Measured properties

## W ((001) face, clean surface)
Experimental results
work function: 4.63 eV